Reported measurements

- Ca3Fe3VGeO12: Curie temperature (lab-measured) 319 K
- Ni0.505Pd0.495 (polycrystal, approximate, annealed, from thermal expansion): Curie temperature (lab-measured) 506 K
- SmCo1.4Ni3.6: Curie temperature (lab-measured) 234 K
- MnCoGe (P63/mmc, Ni2In type): Curie temperature (lab-measured) 275 K
- Sr2CrReO6 (I4/m, double perovskite, 76.7% B-site order): Curie temperature (lab-measured) 635 K
- Fe3Ge (fcc, annealed at about 900 K): Curie temperature (lab-measured) 755 K
- BiMnO3 (perovskite, bulk): Curie temperature (lab-measured) 105 K
- K2CuF4: Curie temperature (lab-measured) 6.5 K
- CaCu3Fe4O12 (perovskite, ferrimagnetic): Curie temperature (lab-measured) 210 K
- NdFe7.14Co2.86SiC0.5 (I41/amd, polycrystal, BaCd11 type): Curie temperature (lab-measured) 540 K
- Au0.78Fe0.22 (approximate): Curie temperature (lab-measured) 220 K
- Y6(Mn0.1Fe0.9)23 (approximate): Curie temperature (lab-measured) 380 K
- Fe2B (tetragonal): Curie temperature (lab-measured) 1000 K
- Fe2B (tetragonal): Curie temperature (lab-measured) 1017 K
- Dy1.3Cd: Curie temperature (lab-measured) 105 K
- La1.2Sr1.8Mn2O7 (I4/mmm, Sr3Ti2O7 type): Curie temperature (lab-measured) 130 K
- Tb3Fe27.2V1.8H5.2 (C2/m, powder): Curie temperature (lab-measured) 542 K
- Bi1.91Mn0.09Te3 (bulk): Curie temperature (lab-measured) 13 K
- MnP: Curie temperature (lab-measured) 291.5 K
- Rb2CrCl4 (K2NiF4 type): Curie temperature (lab-measured) 52 K
- Gd3CoFe3GeO12: Curie temperature (lab-measured) 350 K
- La(Fe0.88Si0.12)13 (Fm-3c, NaZn13 type, first-order transition): Curie temperature (lab-measured) 195 K
- Fe4N (Fe4N type): Curie temperature (lab-measured) 761 K
- FeCrNiO4 (Fd-3m, spinel): Curie temperature (lab-measured) 598 K
- GdCo11.5Fe0.5B6 (R-3m): Curie temperature (lab-measured) 155 K
- Mn4N0.75C0.25 (fcc): Curie temperature (lab-measured) 850 K
- Nd0.5Sr0.3Na0.2MnO3 (Pnma, polycrystal, orthorhombic perovskite): Curie temperature (lab-measured) 292 K
- MgFe2O4 (Fd-3m, ceramic, spinel, slowly cooled (annealed)): Curie temperature (lab-measured) 653 K
- CoRhFeO4: Curie temperature (lab-measured) 355 K
- La0.85Pb0.15MnO3 (polycrystal): Curie temperature (lab-measured) 322.1 K
- K2CuCl4(H2O)2 (tetragonal): Curie temperature (lab-measured) 0.877 K
- Co2ZrSn (Fm-3m, L2_1): Curie temperature (lab-measured) 444 K